Laboratory data

## CuSbS2
Experimental results
optical gap: 1.38 eV

## Se (amorphous, liquid quenched, 300 K)
Experimental results
optical gap: 2.05 eV

## BaO (approximate, 298 K)
Experimental results
optical gap: 4.2 eV

## Cs3Sb2I9 (film)
Experimental results
optical gap: 2.05 eV

## Si (amorphous, film, hydrogenated (a-Si:H))
Experimental results
optical gap: 1.75 eV

## CuSe3Br (approximate value, spectral reflectance, 298 K)
Experimental results
optical gap: 2.0 eV

## CuTe2I (spectral reflectance, 298 K)
Experimental results
optical gap: 1.2 eV

## CdS (film, polycrystalline, chemical bath deposited, annealed in N2-O2, UV-visible transmission)
Experimental results
optical gap: 2.28 eV

## CuCrO2 (film, combustion-processed at 180 C)
Experimental results
optical gap: 3.0 eV

## SiC (R3m, 15R, indirect exciton gap, i.e. gap minus exciton binding energy, 4.2 K)
Experimental results
optical gap: 2.99 eV

## SiO1.94N0.17H0.12 (amorphous, film, PECVD film deposited at 430 C, optical absorption)
Experimental results
optical gap: 7.8 eV

## Si0.68C0.32 (amorphous, film, hydrogenated (a-SiC:H), p-type boron-doped, approximate value)
Experimental results
optical gap: 2.3 eV

## CdS
Experimental results
optical gap: 2.58 eV

## ZnO (film, undoped, direct allowed, polycrystalline film on glass, Tauc plot)
Experimental results
optical gap: 3.27 eV

## C (amorphous, film, ion-bombarded a-C, 52% sp3, Tauc extrapolation)
Experimental results
optical gap: 0.5 eV

## TiO2 (I41/amd, film, anatase, Mn-doped, Mn/Ti 4 at.%, Tauc plot)
Experimental results
optical gap: 3.41 eV

## SiC (P63mc, 4H, indirect exciton energy gap, exciton binding energy not added)
Experimental results
optical gap: 3.27 eV

## CuIn0.75Ga0.25Se2 (film, flash evaporated, as grown)
Experimental results
optical gap: 1.17 eV

## B0.91H0.09 (amorphous, film, a-B:H, 9 at% H)
Experimental results
optical gap: 1.1 eV

## Al0.08Ga0.92N (film, excitonic band edge, exciton binding energy not added, low-density photoluminescence, 1.8 K)
Experimental results
optical gap: 3.63 eV

## CdS (intrinsic photoexcitation threshold in Cu2S-CdS cells)
Experimental results
optical gap: 2.45 eV

## TiO2 (amorphous, film, indirect Tauc fit, spin-coated, annealed at 300 C, porous, Tauc plot)
Experimental results
optical gap: 3.55 eV

## TiO2 (P42/mnm, ceramic, rutile, slightly oxygen-deficient, diffuse reflectance Tauc plot)
Experimental results
optical gap: 2.92 eV

## InP (film, 1.2e+18 carriers per cm³, n-type, Se-doped, Burstein-Moss shifted photoluminescence edge, photoluminescence edge, 300 K)
Experimental results
optical gap: 1.32 eV